Values from experiment

| composition | defect level above the valence band [eV], experimental |
|---|---|
| Si (donor (0/+), interstitial, for Fe) | 0.39 |
| Ge (donor, p-type, for Au, 4 to 300 K) | 0.041 |
| Ge (acceptor, upper of two levels, for Co) | 0.43 |
| GaAs (acceptor, first ionization, Ga on As site, Ga-rich melt-grown, assignment disputed (B on As site), for Ga antisite) | 0.077 |